composition	formation enthalpy (experimental) [kJ/mol]
H0.34MoO3 (298 K)	-766
In2Se3 (hexagonal, 298 K)	-326